Reported measurements

(NH4)2MnF5 (equatorial F, medium bond, for Mn-F) was studied experimentally, and its bond length equals 1.842 Å. As measured, Ba3(VO4)2 (R-3m, Sr3(PO4)2 type, for V-O) is found to have a bond length of 1.7 Å. As measured, ZnO (film, three equivalent off-axis bonds, for Zn-O) is found to have a bond length of 1.9762 Å. Mg2P2O7 (mean metal-anion distance, for Mg-O) was studied experimentally, and its bond length equals 2.107 Å. La (hexagonal, to closest atom out of basal plane, for La-La) was studied experimentally, and its bond length equals 3.73 Å. Mo42Ge58 (amorphous, from Mo edge, for Mo-Ge, 298 K) was studied experimentally, and its bond length equals 2.59 Å. As measured, Cs2Pt(CN)4Cl0.3 (Pt-Pt spacing along chain, for Pt-Pt) is found to have a bond length of 2.86 Å. Te (trigonal, for Te-Te) was studied experimentally, and its bond length equals 2.834 Å. CaB2O4 (IV, mean over BO4 tetrahedra, for B-O) was studied experimentally, and its bond length equals 1.48 Å. SiC (for Si-C) was studied experimentally, and its bond length equals 1.89 Å. As measured, La2Ca2MnO7 (for Mn-O) is found to have a bond length of 1.909 Å. As measured, K2ZrF6 (terminal F, for Zr-F) is found to have a bond length of 2.077 Å. As measured, SrLaNiO4 (K2NiF4 type, four short bonds of elongated octahedron, for Ni-O, in the basal plane) is found to have a bond length of 1.91 Å. As measured, KI (for K-I) is found to have a bond length of 3.53 Å. LaFeO3 (orthorhombic perovskite, Fe-O2 bond, Ce-series sample, for Fe-O) was studied experimentally, and its bond length equals 1.9729 Å. As measured, MoO2Cl2(POCl3) (P21/c, for P-Cl) is found to have a bond length of 1.94 Å.